[experimental] Zr (Im-3m, polycrystal, β, for V, 1166 to 1480 K): activation energy of diffusion = 116.5 kJ/mol
[experimental] Fe (Fm-3m, γ (fcc), for C): activation energy of diffusion = 156.8 kJ/mol
[experimental] Sn (I41/amd, β, for Sn, in the basal plane): activation energy of diffusion = 105 kJ/mol
[experimental] Mg (for Ag, in the basal plane, 752 to 913 K): activation energy of diffusion = 148 kJ/mol
[experimental] TaC0.975 (for W, 2403 to 2573 K): activation energy of diffusion = 395 kJ/mol
[experimental] Sn (for Hg, along [110], 448 to 505 K): activation energy of diffusion = 112.1 kJ/mol
[experimental] Co0.3Ni0.7 (intrinsic diffusion in concentration gradient, for Co, 1263 to 1423 K): activation energy of diffusion = 276 kJ/mol
[experimental] Fe (α, for Cu, 1068 to 1175 K): activation energy of diffusion = 244 kJ/mol
[experimental] TiO2 (P42/mnm, rutile, hydrothermal anneal, about 100 MPa water, for O, along c, 973 to 1373 K): activation energy of diffusion = 172.5 kJ/mol
[experimental] Zr0.9774Nb0.0226 (for Nb, 1173 to 1433 K): activation energy of diffusion = 162.4 kJ/mol
[experimental] Fe3Al (Im-3m, A2, approximate composition, for Ni): activation energy of diffusion = 240 kJ/mol
[experimental] Si (for Na, 800 to 1100 K): activation energy of diffusion = 69 kJ/mol